## Sr2AlTaO6
Measured results
linear thermal expansion coefficient: 9 10⁻⁶/K